Values from experiment

formula	unit cell (experimental)
V5.12(PO4)4(OH)3.36(H2O)0.64(H2O)0.84 (I41/amd)	a = 5.165 Å, c = 12.922 Å
MgWO4 (wolframite type)	a = 4.68 Å, b = 5.66 Å, c = 4.92 Å
Ni2TiAl (Fm-3m, Cu2MnAl type)	a = 5.872 Å
Ni3Sn4 (Ni3Sn4 type)	a = 12.378 Å
GaS (P63/mmc, GaS type)	c = 15.492 Å
BaMg0.5W0.5O3 (perovskite, doubled cubic or pseudocubic cell, 8 ABX3 formulas)	a = 8.099 Å
Pb10Cl2(PO4)6 (apatite)	a = 9.95 Å, c = 7.31 Å
GdNi0.6Ge1.4 (P6/mmm, AlB2 type)	a = 4.101 Å, c = 4.053 Å
Cr2O3 (powder, 293 K)	a = 4.96 Å, c = 13.587 Å
HgTeO3 (triclinic)	a = 6.139 Å, b = 7.361 Å, c = 7.459 Å
Na3TiV(PO4)3 (powder, NASICON)	a = 8.759 Å, c = 21.699 Å
Pt (Fm-3m, fcc, 700 K)	a = 3.939 Å
Co3S4 (cubic)	a = 9.4 Å
PrSi2 (I41/amd, ThSi2 type, along a)	a = 4.22 Å
BaMnF4 (orthorhombic)	b = 15.107 Å
Bi2.2Sr2Ca0.8Cu2O8 (orthorhombic)	a = 5.414 Å, c = 30.89 Å